- Ni (Fm-3m, fcc): bulk modulus (lab-measured) 181 GPa
- Pb (adiabatic, 4 K): bulk modulus (lab-measured) 48.8 GPa
- KBr (298 K): bulk modulus (lab-measured) 15.5 GPa
- PbS (Fm-3m, rocksalt (B1)): bulk modulus (lab-measured) 52.9 GPa
- RbI (8-coordinate, high-pressure phase): bulk modulus (lab-measured) 15.7 GPa
- KCl (Fm-3m, NaCl type, mean cation polyhedral modulus, equals crystal's by symmetry): bulk modulus (lab-measured) 18 GPa
- AlAs (F-43m, zincblende): bulk modulus (lab-measured) 74.4 GPa
- AgCl: bulk modulus (lab-measured) 43.9 GPa
- Pb (polycrystal, approximate value): bulk modulus (lab-measured) 46 GPa
- Mg0.8Fe0.2SiO3 (Pbca, orthorhombic pyroxene, adiabatic, 298 K): bulk modulus (lab-measured) 103.5 GPa
- V: bulk modulus (lab-measured) 161 GPa
- Cu0.9519Al0.0481 (from single-crystal elastic constants, 298 K): bulk modulus (lab-measured) 136.3 GPa
- Mg2SiO4 (forsterite, adiabatic): bulk modulus (lab-measured) 128 GPa
- AlN (P63mc, wurtzite): bulk modulus (lab-measured) 210.1 GPa
- SrO (Fm-3m, rock salt, adiabatic, 298 K): bulk modulus (lab-measured) 91.21 GPa
- BaF2 (from single-crystal elastic constants, 298 K): bulk modulus (lab-measured) 58.4 GPa
- PbS (galena, adiabatic, 298 K): bulk modulus (lab-measured) 58.6 GPa
- Mg2Si2O6 (Pbca, orthoenstatite, from data below 4 GPa): bulk modulus (lab-measured) 96 GPa
- HgIn2Te4 (I-42m, defect stannite): bulk modulus (lab-measured) 29.9 GPa
- Mn3O4 (I41/amd, powder, hausmannite, isothermal, K' assumed 4): bulk modulus (lab-measured) 137 GPa
- MgS: bulk modulus (lab-measured) 78.9 GPa
- Mg2SiO4 (polycrystal, wadsleyite, adiabatic, finite-strain fit to zero pressure): bulk modulus (lab-measured) 174 GPa
- SiO2 (quartz, 298 K): bulk modulus (lab-measured) 37 GPa
- NH4Cl (solid): bulk modulus (lab-measured) 19.7 GPa
- Ti (α): bulk modulus (lab-measured) 108.4 GPa
- SmS (black (semiconducting), approximate): bulk modulus (lab-measured) 47.5 GPa
- Ag0.976Zn0.024 (from (C11+2C12)/3): bulk modulus (lab-measured) 103.2 GPa
- CsBr (polycrystal, cubic, polycrystalline average calculated from single-crystal elastic data, 293 K): bulk modulus (lab-measured) 16 GPa
- Pt (fcc): bulk modulus (lab-measured) 278 GPa
- Gd (hcp): bulk modulus (lab-measured) 39.1 GPa
- MgO (isothermal, equation-of-state fit, 300 K): bulk modulus (lab-measured) 160.2 GPa
- Al2BeO4 (Pnma, chrysoberyl (olivine structure), isothermal, K' fixed at 4, natural crystal, 300 K): bulk modulus (lab-measured) 242 GPa